[measured] Fe3O4 (Fd-3m, magnetite, inverse spinel): elastic constant C44 = 63 GPa
[measured] Fe0.92O (Fm-3m, wüstite, 298 K): elastic constant C44 = 45 GPa